- Al (at 589 nm): refractive index (measured) 1.4
- Bi12TiO20: refractive index (measured) 2.7